Measured properties

## CeCu2Si2 (sample dependent)
Experimental results
superconducting temperature: 0.53 K